Measured properties

| compound | ferroelectric Curie temperature [K], measured |
|---|---|
| BaTiO3 (P4mm, tetragonal, tetragonal P4mm to cubic Pm-3m transition) | 393 |
| CdTiO3 (ceramic, approximate) | 85 |
| Ba0.6Sr0.4TiO3 (approximate) | 285 |
| LiTaO3 (congruent composition) | 890 |